- Nb (film, zero-resistance temperature, 10 nm thick film including 2.7 nm native oxide): superconducting temperature (experimental) 4.2 K
- NdO0.7F0.3BiS2 (approximate, optimum doping): superconducting temperature (experimental) 5 K
- YBa2Cu3O7 (film, zero resistance, single-crystal sputtered film on (110) SrTiO3): superconducting temperature (experimental) 84 K
- Ta10Mo30Cr5Re35Ru20 (tetragonal): superconducting temperature (experimental) 4.8 K